Values from experiment

Measurements on Li4CdGe2S7 (monoclinic, X-ray density) yield a density of 2.926 g/cm³.